Laboratory data

- Mg1.8Fe0.2SiO4 (olivine, 300 K): elastic constant C33 (measured) 234 GPa
- MgSiO3 (perovskite): elastic constant C33 (measured) 456 GPa
- Co: elastic constant C33 (measured) 358 GPa
- C (P63/mmc, graphite): elastic constant C33 (measured) 37 GPa
- Pb(Mg0.3333Nb0.6667)0.67Ti0.33O3 (constant electric field, poled): elastic constant C33 (measured) 104 GPa
- MgSiO3 (perovskite, 295 K): elastic constant C33 (measured) 437 GPa
- Mg (298 K): elastic constant C33 (measured) 62 GPa
- BaSO4 (barite, 298 K): elastic constant C33 (measured) 105 GPa
- BaTiO3 (literature input to plate model): elastic constant C33 (measured) 162 GPa
- Ca5(PO4)3F (P63/m, fluorapatite): elastic constant C33 (measured) 180 GPa
- Ti (P63/mmc, hcp, 298 K): elastic constant C33 (measured) 181 GPa
- TeO2: elastic constant C33 (measured) 105 GPa
- SrSO4 (celestite, 298 K): elastic constant C33 (measured) 129 GPa
- NaMgF3 (perovskite (orthorhombic), 298 K): elastic constant C33 (measured) 142 GPa
- LiNbO3 (trigonal, 293 K): elastic constant C33 (measured) 252 GPa
- KH2PO4: elastic constant C33 (measured) 57 GPa
- Zr (hexagonal, 298 K): elastic constant C33 (measured) 165 GPa
- BeAl2O4 (chrysoberyl, Cr-doped): elastic constant C33 (measured) 511 GPa
- Al2O3 (α): elastic constant C33 (measured) 498 GPa
- As (R-3m, α-As): elastic constant C33 (measured) 59 GPa
- S (orthorhombic, 298 K): elastic constant C33 (measured) 18 GPa
- SiO2 (α-quartz): elastic constant C33 (measured) 106 GPa
- LiTaO3 (constant electric field, 298 K): elastic constant C33 (measured) 278 GPa
- Mn2SiO4 (600 K): elastic constant C33 (measured) 198 GPa